{"formula": "SiO2 (at 250 nm, quartz, 298 K)", "source": "lab-measured", "reflectance [%]": 6}
{"formula": "CuS (P63/mmc, at 400 nm, covellite, unpolarised, mean over many grain orientations, natural mineral)", "source": "lab-measured", "reflectance [%]": 20.6}
{"formula": "SiC (at 12000 nm, polished surface)", "source": "lab-measured", "reflectance [%]": 98}
{"formula": "Cu12Sb4S13 (I-43m, at 580 nm, tetrahedrite, natural mineral, polished section)", "source": "lab-measured", "reflectance [%]": 33}
{"formula": "NiS2 (at 589 nm, vaesite)", "source": "lab-measured", "reflectance [%]": 30.7}
{"formula": "Ag (Fm-3m, red light)", "source": "lab-measured", "reflectance [%]": 93}
{"formula": "Sb2S3 (at 650 nm, stibnite, cleavage surface)", "source": "lab-measured", "reflectance [%]": 41}
{"formula": "Bi2Se3 (R-3m, at 400 nm, paraguanajuatite, R1, lower of two polarisations, natural mineral)", "source": "lab-measured", "reflectance [%]": 47}